Reported measurements

Task: give the experimental result for Cu (Fm-3m, fcc, bulk self-diffusion, for Cu).
Answer: diffusion prefactor D0 0.2 cm²/s

Task: give the experimental result for Mo (for S, 2493 to 2743 K).
Answer: diffusion prefactor D0 320 cm²/s

Task: give the experimental result for Cu (dilute, for Pt).
Answer: diffusion prefactor D0 0.56 cm²/s

Task: give the experimental result for GaSb (F-43m, zincblende, for Cd).
Answer: diffusion prefactor D0 1.5e-06 cm²/s

Task: give the experimental result for Ni (fcc, low-temperature part of curved Arrhenius plot, for Ni, 815 to 1193 K).
Answer: diffusion prefactor D0 0.92 cm²/s

Task: give the experimental result for Zn (for Ag, 544 to 686 K).
Answer: diffusion prefactor D0 0.32 cm²/s

Q: What diffusion prefactor D0 has been measured for SrTiO3 (for O, 1123 to 1773 K)?
A: 5.2e-06 cm²/s.

Q: What diffusion prefactor D0 has been measured for Th (polycrystal, β, for Ta, 1648 to 1933 K)?
A: 0.57 cm²/s.

Q: What diffusion prefactor D0 has been measured for Fe (for V, 1210 to 1607 K)?
A: 0.62 cm²/s.

Task: give the experimental result for Fe0.8562Ni0.1438 (polycrystal, for Ni, 1193 to 1513 K).
Answer: diffusion prefactor D0 0.28 cm²/s

Q: What diffusion prefactor D0 has been measured for U0.1Zr0.9 (γ, interdiffusion, for Zr, 1223 to 1348 K)?
A: 0.0078 cm²/s.

Q: What diffusion prefactor D0 has been measured for Zr (β, for Cu, 1173 to 1290 K)?
A: 0.1 cm²/s.

Task: give the experimental result for Fe0.6Ni0.4 (polycrystal, chemical interdiffusion coefficient, for Ni, 1193 to 1573 K).
Answer: diffusion prefactor D0 0.11 cm²/s

Q: What diffusion prefactor D0 has been measured for Nb0.32Zr0.68 (polycrystal, for Co, 1125 to 1645 K)?
A: 0.087 cm²/s.

Q: What diffusion prefactor D0 has been measured for Ni0.84Mo0.16 (polycrystal, for Mo, 1223 to 1623 K)?
A: 1.3 cm²/s.

Task: give the experimental result for MgO (for Al, 1838 to 2173 K).
Answer: diffusion prefactor D0 2.2 cm²/s

Q: What diffusion prefactor D0 has been measured for Cu0.795Sn0.205 (polycrystal, δ, for Sn, 713 to 848 K)?
A: 2400 cm²/s.

Task: give the experimental result for Fe (γ, for N, 1173 to 1623 K).
Answer: diffusion prefactor D0 0.91 cm²/s

Task: give the experimental result for Fe0.3Ni0.7 (γ, chemical interdiffusion, for Ni, 1273 to 1563 K).
Answer: diffusion prefactor D0 38 cm²/s

Task: give the experimental result for V (chemical diffusion, for N, 333 to 2098 K).
Answer: diffusion prefactor D0 0.042 cm²/s

Task: give the experimental result for Ni0.568Co0.432 (for Co, 1436 to 1666 K).
Answer: diffusion prefactor D0 0.52 cm²/s

Task: give the experimental result for NaF (for F).
Answer: diffusion prefactor D0 41000 cm²/s

Task: give the experimental result for Si (interstitial neutral Fe, intrinsic Si, for Fe, 303 to 673 K).
Answer: diffusion prefactor D0 0.01 cm²/s

Task: give the experimental result for Zr (polycrystal, β, 96.6% purity, for C, 1373 to 1873 K).
Answer: diffusion prefactor D0 0.036 cm²/s